Laboratory data

Nb60Ni40 (amorphous, liquid-quenched metallic glass) | measured | superconducting temperature 1.5 K